Table 8. Bandgap of some solids
Material	E_g (eV)
LuRuB2	0
LuCo2	0